Laboratory data

Experiment gives USi3 a Knoop hardness of 445 kgf/mm².
Experiments find that TaB2 (120 g load) has a Knoop hardness of 2000 kgf/mm².
Experiment gives Al2O3 (polycrystal, 100 g load) a Knoop hardness of 2100 kgf/mm².
Experiment gives NaCl (200 g load) a Knoop hardness of 16 kgf/mm².
Experiments find that CdS (25 g load, along c) has a Knoop hardness of 122 kgf/mm².
Experiment gives Al2O3 (corundum, 100 g load) a Knoop hardness of 2025 kgf/mm².
Experiments find that Fe3C has a Knoop hardness of 1030 kgf/mm².
Experiments find that LiF (approximate, 600 g load, 298 K) has a Knoop hardness of 113 kgf/mm².
Experiment gives B4C (ceramic, rhombohedral, 100 g load, hot pressed) a Knoop hardness of 2800 kgf/mm².
Experiment gives Cr2N (hexagonal, 100 g load) a Knoop hardness of 1200 kgf/mm².
Experiment gives C (diamond, approximate) a Knoop hardness of 7500 kgf/mm².
Experiment gives HfB2 (160 g load, 297 K) a Knoop hardness of 3800 kgf/mm².
Experiments find that AlN (ceramic, hexagonal, shock-consolidated powder, 92-98% dense, centre, 100 g load) has a Knoop hardness of 2050 kgf/mm².
Experiments find that SiC (HK 0.1, approximate) has a Knoop hardness of 2600 kgf/mm².
Experiment gives CdTe (ceramic) a Knoop hardness of 40 kgf/mm².
Experiments find that SiO2 (amorphous, fused silica) has a Knoop hardness of 580 kgf/mm².